{"formula": "Re (polycrystal, 298 K)", "source": "lab-measured", "shear modulus [GPa]": 181}